## ErS (isothermal)
Experimental results
bulk modulus: 101.5 GPa

## Sn (8-coordinate, high-pressure phase)
Experimental results
bulk modulus: 82 GPa

## Fe (Im-3m, α, 300 K)
Experimental results
bulk modulus: 166.4 GPa

## ZrC0.94 (isotropic average from single-crystal stiffnesses; given for ZrC0.94 to ZrC0.89, 298 K)
Experimental results
bulk modulus: 221 GPa

## BeO (P63mc, bromellite, adiabatic, 298 K)
Experimental results
bulk modulus: 251 GPa

## Zn (isothermal, 100 K)
Experimental results
bulk modulus: 63.9 GPa

## Mg0.88Fe0.12SiO3 (powder, perovskite, isothermal)
Experimental results
bulk modulus: 266 GPa

## Ca3Al2Si3O12 (Ia-3d, grossular, isothermal, Reuss, from equation of state, 298 K)
Experimental results
bulk modulus: 166.9 GPa

## Fe2SiO4 (Fd-3m, ahrensite, adiabatic)
Experimental results
bulk modulus: 203 GPa

## KCl (from single-crystal elastic constants, 598 K)
Experimental results
bulk modulus: 14.9 GPa

## Ni3V2O8 (orthorhombic kagome staircase, third-order Birch-Murnaghan fit to 23 GPa, 298 K)
Experimental results
bulk modulus: 139 GPa

## GaN (P63mc, wurtzite, adiabatic, from the measured elastic constants, 300 K)
Experimental results
bulk modulus: 210 GPa

## CaMg(CO3)2 (R-3, powder, dolomite, K0' = 4)
Experimental results
bulk modulus: 90.7 GPa

## Mg2SiO4 (Pnma, α, olivine)
Experimental results
bulk modulus: 128.6 GPa

## RbBr (160 K)
Experimental results
bulk modulus: 14.8 GPa

## LiF (isothermal)
Experimental results
bulk modulus: 62.7 GPa

## Fe (Im-3m, α, adiabatic, 298 K)
Experimental results
bulk modulus: 166.7 GPa

## Al2O3
Experimental results
bulk modulus: 263 GPa

## Nb (polycrystal, 298 K)
Experimental results
bulk modulus: 167 GPa

## MgO (Fm-3m, periclase, isothermal, 1300 K)
Experimental results
bulk modulus: 132 GPa

## Al2O3 (R-3c, ceramic, α, 99.5% pure, not fully dense (3.87 g/cm3))
Experimental results
bulk modulus: 227 GPa

## Mg2SiO4 (α (olivine), adiabatic)
Experimental results
bulk modulus: 129 GPa

## NaI (Fm-3m, rock salt, isothermal, converted from adiabatic, 295 K)
Experimental results
bulk modulus: 14.86 GPa

## Sr60Mg18Zn22 (amorphous)
Experimental results
bulk modulus: 14.6 GPa